Laboratory data

When SiC (ceramic, hot-pressed, sample density 3.177 g/cm3) is measured, the Poisson's ratio is 0.161.
When UO2 (ceramic, extrapolated to zero porosity, 298 K) is measured, the Poisson's ratio is 0.33.
When Cu (Fm-3m, polycrystal, fcc) is measured, the Poisson's ratio is 0.344.
When KCoF3 (Pm-3m, perovskite, Hill average of measured single-crystal constants, 298 K) is measured, the Poisson's ratio is 0.297.
When Al2O3 (ceramic, 5% porosity) is measured, the Poisson's ratio is 0.24.
Researchers measured Pd (polycrystal, cast, 291 K) and found that its Poisson's ratio is 0.393.
Researchers measured NaCl (polycrystal, cubic, 293 K) and found that its Poisson's ratio is 0.25.
When BeO (ceramic, α, hexagonal, 99.5% pure, bulk density 2.90 g/cm3) is measured, the Poisson's ratio is 0.26.
Researchers measured Pt (annealed, 773 K) and found that its Poisson's ratio is 0.403.
Researchers measured Yb and found that its Poisson's ratio is 0.207.
When MoSi2 (tetragonal) is measured, the Poisson's ratio is 0.165.
When Pb (298 K) is measured, the Poisson's ratio is 0.43.
Researchers measured Cu (polycrystal, commercial purity, 298 K) and found that its Poisson's ratio is 0.33.
When Th (polycrystal, fcc) is measured, the Poisson's ratio is 0.26.
When Fe (Im-3m, ferrite (α, bcc)) is measured, the Poisson's ratio is 0.282.
Researchers measured KCl (Fm-3m, polycrystal, NaCl type, Voigt average from single-crystal elastic constants) and found that its Poisson's ratio is 0.25.